As measured, PbSe (300 K) is found to have an elastic constant C12 of 19 GPa.

As measured, K0.8Na0.2NbO3 (constant field, [001]c-poled multidomain crystal, effective 4mm symmetry, 298 K) is found to have an elastic constant C12 of 150 GPa.

Fe3Al2(SiO4)3 (almandine garnet, natural garnet, 293 K) was studied experimentally, and its elastic constant C12 equals 112.3 GPa.

Bi (trigonal, 295 K) was studied experimentally, and its elastic constant C12 equals 24.9 GPa.

RbI (Fm-3m, NaCl type, 298 K) was studied experimentally, and its elastic constant C12 equals 3.776 GPa.

V (cubic, 298 K) was studied experimentally, and its elastic constant C12 equals 120 GPa.

PbS (cubic, 298 K) was studied experimentally, and its elastic constant C12 equals 16.2 GPa.

As measured, RbI is found to have an elastic constant C12 of 3.75 GPa.